Reported measurements

| composition | Vickers hardness [kgf/mm²], measured |
|---|---|
| TiC (microhardness, HV 0.05 load) | 3000 |
| Pt0.823Ru0.177 (10% Ru taken as weight percent) | 168 |
| Ta0.4W0.6 (polycrystal, powder metallurgy, read from smoothed curve) | 560 |
| W ((100) face, 300 g load, zone melted) | 350 |
| Gd | 55 |
| NbC (Fm-3m, B1 (NaCl)) | 2150 |
| Al2O3 (ceramic, single-phase, 21 um grains, density 3.79 g/cm3) | 1870 |
| Mo0.9636Os0.0364 (77 K) | 414 |
| Au (fcc, annealed, approximate) | 25 |
| Al24Co18Cr35Fe10Mn7.5Ni5.5 (nominal composition) | 650 |
| Pd (soft condition) | 40 |
| Fe2Zr | 436 |